Values from experiment

Experiments find that Fe (Fm-3m, fcc, approximate, carbon in austenite, for C, 1273 K) has a diffusion coefficient of 3e-07 cm²/s.

Experiment gives Fe (fcc, for Fe, 1273 K) a diffusion coefficient of 2e-12 cm²/s.

Experiment gives Si (for Cu, 1073 K) a diffusion coefficient of 1e-05 cm²/s.

Experiments find that Cr2S3 (self-diffusion, for Cr, 1273 K) has a diffusion coefficient of 1e-07 cm²/s.

Experiments find that Fe (Im-3m, ferrite (α, bcc), derived from literature diffusion measurements, for C, 873 K) has a diffusion coefficient of 2.2e-07 cm²/s.

Experiments find that Ni (for O, 1666 K) has a diffusion coefficient of 1.3e-06 cm²/s.

Experiment gives SiO2 (amorphous, film, typical value, thermally grown oxide, for P, 1173 K) a diffusion coefficient of 1e-18 cm²/s.

Experiments find that V9Zr9Ti82 (ternary interdiffusion, main coefficient, Ti as solvent, solvent-fixed frame, for Zr, 1073 K) has a diffusion coefficient of 4.4e-10 cm²/s.

Experiments find that Fe2O3 (frozen-in disorder, for Rn, 800 K) has a diffusion coefficient of 2.3e-14 cm²/s.

Experiment gives Sn (I41/amd, β, for Ag, along a, 423 K) a diffusion coefficient of 5.6e-11 cm²/s.

Experiments find that Cr (polycrystal, bcc, volume diffusion part, grain boundary part subtracted, for Cr, 2143 K) has a diffusion coefficient of 3.36e-08 cm²/s.

Experiment gives Fe (Im-3m, alpha, chemical diffusion, 0-6 at% Si, for Si, 1708 K) a diffusion coefficient of 1.1e-07 cm²/s.

Experiments find that ZnO (ceramic, sintered pellet, for Zn, 1273 K) has a diffusion coefficient of 4e-11 cm²/s.

Experiment gives Pd (for H, 298 K) a diffusion coefficient of 5e-07 cm²/s.

Experiment gives Si (for Cu, 973 K) a diffusion coefficient of 4.3e-05 cm²/s.

Experiment gives U (γ, for H, 1073 K) a diffusion coefficient of 0.000142 cm²/s.

Experiment gives Si (interstitial diffusion, approximate, for Au, 1273 K) a diffusion coefficient of 9e-06 cm²/s.

Experiment gives Bi2Al4O9 (Pbam, powder, 18O tracer, mean crystal radius 196 nm, for O, 1073 K) a diffusion coefficient of 1.7e-18 cm²/s.

Experiment gives Fe (0-1.3 at% W, for W, 1553 K) a diffusion coefficient of 2.4e-09 cm²/s.

Experiment gives CuI (γ, interdiffusion, about 5 mol% concentration difference, for Ag, 527 K) a diffusion coefficient of 7e-09 cm²/s.

Experiments find that KBr (from Mg metal film, annealed in vacuum, for Mg, 883 K) has a diffusion coefficient of 3.5e-10 cm²/s.

Experiments find that V (Im-3m, bcc, for H, 773 K) has a diffusion coefficient of 0.00015 cm²/s.

Experiment gives Hg0.79Cd0.21Te (film, Cd fraction 0.19-0.23, midpoint given; vacancy-based component, As starting on Te sublattice; ion-implanted source, for As, 723 K) a diffusion coefficient of 2e-13 cm²/s.

Experiment gives U0.05Zr0.95 (polycrystal, for U, 1323 K) a diffusion coefficient of 1.85e-09 cm²/s.

Experiment gives Ti (polycrystal, α, for Mn, 1072 K) a diffusion coefficient of 5.21e-10 cm²/s.

Experiments find that Ge (implanted layer, no mask, for As, 873 K) has a diffusion coefficient of 9e-14 cm²/s.

Experiments find that Mg (for Ce, 838 K) has a diffusion coefficient of 5.4e-09 cm²/s.

Experiment gives Li0.9Ni0.33Mn0.33Co0.33O2 (layered, approximate, for Li, 298 K) a diffusion coefficient of 4e-10 cm²/s.

Experiments find that Ag (self-diffusion, for Ag, 700 K) has a diffusion coefficient of 9.7e-15 cm²/s.

Experiment gives La2Ni0.5Co0.5O4 (K2NiF4 type, tracer D*, oxygen-excess (4+delta), for O, 973 K) a diffusion coefficient of 8e-08 cm²/s.

Experiment gives Cu0.69Pd0.31 (partial (intrinsic) coefficient in chemical gradient, for Cu, 1313 K) a diffusion coefficient of 1.42e-09 cm²/s.

Experiments find that Si (intrinsic silicon, for P, 1173 K) has a diffusion coefficient of 7.6e-16 cm²/s.